Laboratory data

By experiment, one obtains for Cu (polycrystal, hard drawn) a Poisson's ratio of 0.33.
Measurements on Si3N4 yield a Poisson's ratio of 0.27.
Measurements on Ca (348 K) yield a Poisson's ratio of 0.31.
By experiment, one obtains for Au (polycrystal, annealed, commercial purity) a Poisson's ratio of 0.42.
Measurements on Hf (P63/mmc, hcp, 298 K) yield a Poisson's ratio of 0.26.
By experiment, one obtains for GaAs (F-43m, sphalerite) a Poisson's ratio of 0.29.
Measurements on InP (along [100]) yield a Poisson's ratio of 0.36.
Measurements on Ta (298 K) yield a Poisson's ratio of 0.338.
By experiment, one obtains for B2O3 (amorphous, from measured elastic constants) a Poisson's ratio of 0.3.
Measurements on BaTiO3 (298 K) yield a Poisson's ratio of 0.325.
Measurements on Ca5(PO4)3F (fluorapatite, isotropic polycrystal average) yield a Poisson's ratio of 0.27.
By experiment, one obtains for H2O (P63/mmc, ice Ih, nu12 = -S12/S11, stress and transverse strain both in basal plane, in the basal plane, 257 K) a Poisson's ratio of 0.415.
Measurements on Cu (approximate typical value) yield a Poisson's ratio of 0.32.
Measurements on Al2O3 (ceramic, approximate, alumina matrix) yield a Poisson's ratio of 0.2.
Measurements on TeO2 (tetragonal, Hill average from single-crystal constants, 298 K) yield a Poisson's ratio of 0.314.
Measurements on Be yield a Poisson's ratio of 0.042.
Measurements on SiC (ceramic, sintered, density 3.166 g/cm3) yield a Poisson's ratio of 0.168.
Measurements on Pb (approximate) yield a Poisson's ratio of 0.43.
By experiment, one obtains for Fe (α) a Poisson's ratio of 0.2972.
By experiment, one obtains for B4C (ceramic, initial density 2.5 g/cm3) a Poisson's ratio of 0.188.
Measurements on C (cubic, 298 K) yield a Poisson's ratio of 0.0704.
Measurements on SiC (ceramic, α, pressureless-sintered dense commercial ceramic) yield a Poisson's ratio of 0.14.
Measurements on MgAl2O4 (polycrystal, cubic, 293 K) yield a Poisson's ratio of 0.268.
Measurements on MgO (ceramic) yield a Poisson's ratio of 0.17.